Experimental results

Measurements on TiO2 (573 K) yield a thermal conductivity of 0.06 W/(cm K).

Measurements on Ta (Im-3m, bcc, 295 K) yield a thermal conductivity of 0.55 W/(cm K).

Measurements on Si (near-intrinsic, 300 K) yield a thermal conductivity of 1.45 W/(cm K).

By experiment, one obtains for V (1000 K) a thermal conductivity of 0.385 W/(cm K).

By experiment, one obtains for C (diamond, CVD single crystal, under 5 ppb N, 298 K) a thermal conductivity of 22.5 W/(cm K).

Measurements on MgAl7O11.5 (spinel, 126.47 K) yield a thermal conductivity of 0.332 W/(cm K).

By experiment, one obtains for Au (99.999+% pure, 100 K) a thermal conductivity of 3.45 W/(cm K).

By experiment, one obtains for Al2O3 (1073 K) a thermal conductivity of 0.07 W/(cm K).